Laboratory data

KI (100 K) | lab-measured | linear thermal expansion coefficient 30 10⁻⁶/K
Al2O3 (sapphire, along a, 298 K) | lab-measured | linear thermal expansion coefficient 4.3 10⁻⁶/K
AgGaTe2 (I-42d, powder, chalcopyrite, along a, 301 K) | lab-measured | linear thermal expansion coefficient 15 10⁻⁶/K
Sm (in the basal plane, 293 K) | lab-measured | linear thermal expansion coefficient 9.5 10⁻⁶/K
Y2SiO5 (ceramic, 298 to 1723 K) | lab-measured | linear thermal expansion coefficient 6.7 10⁻⁶/K
ZrC (293 to 2673 K) | lab-measured | linear thermal expansion coefficient 8.8 10⁻⁶/K
Al (polycrystal, commercial purity (1100), 293 to 373 K) | lab-measured | linear thermal expansion coefficient 24 10⁻⁶/K
Cd (in the basal plane, 20 K) | lab-measured | linear thermal expansion coefficient -3.9 10⁻⁶/K